Cr2BeO4 (Pnma, polycrystal, approximate maximum, polycrystalline sample, spin-spiral induced) | lab-measured | spontaneous polarisation 0.0003 μC/cm²
Bi4Ti3O12 (orthorhombic, along c, 298 K) | lab-measured | spontaneous polarisation 3.5 μC/cm²
PbZn0.3033Nb0.6067Ti0.09O3 (rhombohedral perovskite, 298 K) | lab-measured | spontaneous polarisation 52 μC/cm²
NH4V(SO4)2(H2O)12 (along [111], 114 K) | lab-measured | spontaneous polarisation 1 μC/cm²
LiCuVO4 (saturation polarisation, paraelectric background subtracted, spin-driven, 2 K) | lab-measured | spontaneous polarisation 0.002 μC/cm²
K4Fe(CN)6(H2O)3 (along [101], 233 K) | lab-measured | spontaneous polarisation 1.4 μC/cm²
TlInS2 (ferroelectric phase below Tc, in the basal plane) | lab-measured | spontaneous polarisation 0.2 μC/cm²
RbH2PO4 | lab-measured | spontaneous polarisation 4.4 μC/cm²
(NH4)2SO4 (maximum, below Curie point) | lab-measured | spontaneous polarisation 0.47 μC/cm²
Mg3B7O13Cl (boracite, 298 K) | lab-measured | spontaneous polarisation 0.05 μC/cm²
RbH3(SeO3)2 (73 K) | lab-measured | spontaneous polarisation 0.013 μC/cm²
LiTaO3 (trigonal, congruent composition) | lab-measured | spontaneous polarisation 50 μC/cm²
KH2PO4 (along c, 96 K) | lab-measured | spontaneous polarisation 4.8 μC/cm²
(NH4)HSO4 (along c, 200 K) | lab-measured | spontaneous polarisation 0.8 μC/cm²
NaNH4SO4(H2O)2 (along [001]) | lab-measured | spontaneous polarisation 0.15 μC/cm²
LiTaO3 (R3c, ferroelectric, along c, 298 K) | lab-measured | spontaneous polarisation 50 μC/cm²
Bi4Ti3O12 (approximate, major component in ab plane, in the basal plane) | lab-measured | spontaneous polarisation 50 μC/cm²
CuO (C2/c, approximate maximum, spin-spiral induced) | lab-measured | spontaneous polarisation 0.015 μC/cm²
NaBa2Nb5O15 (tungsten bronze type) | lab-measured | spontaneous polarisation 40 μC/cm²